Measured properties

Experiments find that Ag2WO4 (298 K) has a standard entropy of 209 J/(mol K).

Experiments find that CrCl2 (298 K) has a standard entropy of 114 J/(mol K).